## CdCl2 (hexagonal)
Lab-measured results
heat of fusion: 30.5 kJ/mol

## Sn (white)
Lab-measured results
heat of fusion: 7.03 kJ/mol

## Li (Im-3m, bcc)
Lab-measured results
heat of fusion: 2.93 kJ/mol

## K (bcc)
Lab-measured results
heat of fusion: 2.32 kJ/mol

## Ni
Lab-measured results
heat of fusion: 17.6 kJ/mol

## TlNO3
Lab-measured results
heat of fusion: 9.56 kJ/mol

## ReF6 (I)
Lab-measured results
heat of fusion: 4.602 kJ/mol

## Ag (fcc)
Lab-measured results
heat of fusion: 11.3 kJ/mol

## N2H4 (solid)
Lab-measured results
heat of fusion: 12.7 kJ/mol

## SiCl4
Lab-measured results
heat of fusion: 7.7 kJ/mol

## HgBr2
Lab-measured results
heat of fusion: 17.91 kJ/mol

## Kr (solid, at triple point)
Lab-measured results
heat of fusion: 1.64 kJ/mol

## Ni
Lab-measured results
heat of fusion: 17.8 kJ/mol

## Pd
Lab-measured results
heat of fusion: 16.98 kJ/mol

## CaO (enthalpy term of linear free energy of melting)
Lab-measured results
heat of fusion: 79.5 kJ/mol

## AsCl3
Lab-measured results
heat of fusion: 10.12 kJ/mol

## TlBr
Lab-measured results
heat of fusion: 17.24 kJ/mol

## Kr (solid)
Lab-measured results
heat of fusion: 1.639 kJ/mol

## Fe0.95O (wüstite)
Lab-measured results
heat of fusion: 31.34 kJ/mol

## TlI
Lab-measured results
heat of fusion: 14.8 kJ/mol

## Sr (γ)
Lab-measured results
heat of fusion: 7.431 kJ/mol

## N2O5 (solid)
Lab-measured results
heat of fusion: 34.73 kJ/mol

## MnCl2
Lab-measured results
heat of fusion: 37.7 kJ/mol

## Mn
Lab-measured results
heat of fusion: 13.39 kJ/mol

## Au (fcc)
Lab-measured results
heat of fusion: 12.8 kJ/mol

## YCl3 (monoclinic)
Lab-measured results
heat of fusion: 31.5 kJ/mol

## TiO2
Lab-measured results
heat of fusion: 68 kJ/mol

## Zr
Lab-measured results
heat of fusion: 19.3 kJ/mol

## CO (solid, at normal melting point)
Lab-measured results
heat of fusion: 0.836 kJ/mol

## TaF5
Lab-measured results
heat of fusion: 12 kJ/mol

## Cd2Na
Lab-measured results
heat of fusion: 23.6 kJ/mol

## BaF2
Lab-measured results
heat of fusion: 23 kJ/mol